Values from experiment

TbCuSi (P63/mmc, Ni2In type, for Tb) was studied experimentally, and its ordered moment equals 8.7 μB.
FePd3 (Pm-3m, Cu3Au type, ordered state, for Fe) was studied experimentally, and its ordered moment equals 2.72 μB.
BaFe2O4 (for Fe) was studied experimentally, and its ordered moment equals 4.58 μB.
FeAs (Pnma, MnP type, double-helix order, for Fe) was studied experimentally, and its ordered moment equals 0.51 μB.
CeAl2 (for Ce) was studied experimentally, and its ordered moment equals 0.53 μB.
As measured, La0.6Sr0.4FeO2.872 (powder, quenched from 1200 C, for Fe, 10 K) is found to have an ordered moment of 3.26 μB.
As measured, YBaCo4O7 (Pna21, orthorhombic Pbn2_1, Co in kagome layers, for Co, 2 K) is found to have an ordered moment of 2.19 μB.
PrSn3 (polycrystal, for Pr, 4.2 K) was studied experimentally, and its ordered moment equals 2.08 μB.
As measured, FeCl2 (R-3m, CdCl2 type, extrapolated to 0 K, for Fe) is found to have an ordered moment of 4.5 μB.
As measured, Mn (α, site II, noncollinear antiferromagnetic state, Freeman-Watson form factor, for Mn) is found to have an ordered moment of 1.83 μB.
DyFe3(BO3)4 (P3121, powder, total moment, for Dy, 3 K) was studied experimentally, and its ordered moment equals 6.4 μB.
K2ReCl6 (for Re) was studied experimentally, and its ordered moment equals 2.7 μB.
Mn3Ge (D0_22, composition Mn3.4Ge, site I, for Mn, 298 K) was studied experimentally, and its ordered moment equals 3.4 μB.
Lu2Fe14B (16k2 site, for Fe, 77 K) was studied experimentally, and its ordered moment equals 2.4 μB.
As measured, Y2Fe12.13Si1.87B (P42/mnm, 16k1 site, for Fe, 8 K) is found to have an ordered moment of 1.3 μB.
GdBa2Cu3O7 (rare-earth sublattice, ordered state, for Gd, along c) was studied experimentally, and its ordered moment equals 7.4 μB.
As measured, PrBa2Cu3O6.92 (saturation, for Pr) is found to have an ordered moment of 0.56 μB.
As measured, Ho (ferromagnetic component only, low-temperature conical phase, for Ho, along c) is found to have an ordered moment of 2.1 μB.
BiMnO3 (powder, monoclinically distorted perovskite, low temperature, for Mn, along [010]) was studied experimentally, and its ordered moment equals 3.2 μB.
CeOs2Al10 (YbFe2Al10 type, approximate value, for Ce, along c) was studied experimentally, and its ordered moment equals 0.3 μB.
MnPt (for Mn) was studied experimentally, and its ordered moment equals 4.3 μB.
ErRh4B4 (powder, saturated low-temperature ferromagnetic moment, for Er) was studied experimentally, and its ordered moment equals 5.6 μB.
(La0.75Tb0.25)0.667Ca0.333MnO3 (Pnma, orthorhombic perovskite, GdFeO3 type, ferromagnetic component only; weak antiferromagnetic peaks also present, for Mn, 1.5 K) was studied experimentally, and its ordered moment equals 2.6 μB.
Ni3Fe (ordered alloy, for Fe) was studied experimentally, and its ordered moment equals 2.8 μB.
Cr (Im-3m, bcc, approximate, for Cr) was studied experimentally, and its ordered moment equals 0.4 μB.
La2CoO4 (same in both magnetic phases, not corrected for zero-point reduction, for Co) was studied experimentally, and its ordered moment equals 2.9 μB.
As measured, MnSn2 (I4/mcm, CuAl2 (C16) type, amplitude of sinusoidally modulated moment, for Mn, 4.2 K) is found to have an ordered moment of 3.11 μB.
Fe1.068Te (average per Fe, for Fe) was studied experimentally, and its ordered moment equals 2.25 μB.
Mn2Sb0.7As0.3 (powder, tetragonal, Mn(II) site, antiferromagnetic state, for Mn, 298 K) was studied experimentally, and its ordered moment equals 2.8 μB.
U0.5Y0.5Sb (Type I antiferromagnetic order, for U) was studied experimentally, and its ordered moment equals 2.8 μB.
As measured, NiMnO3 (for Ni) is found to have an ordered moment of 1.8 μB.
As measured, SrRuO3 (for Ru) is found to have an ordered moment of 1.4 μB.